Reported measurements

compound	linear thermal expansion coefficient (experimental) [10⁻⁶/K]
Al2O3 (ceramic, 99.9% pure, sintered, 73 to 298 K)	3.6
Al (293.15 K)	23